Reported measurements

Experiments find that Ni (Fm-3m) has a heat capacity of 25.89 J/(mol K).
Experiments find that Sb4O6 (cubic, 298.15 K) has a heat capacity of 209 J/(mol K).
Experiment gives SiS2 (298 K) a heat capacity of 77.5 J/(mol K).
Experiments find that V (Im-3m, bcc, 298.15 K) has a heat capacity of 24.89 J/(mol K).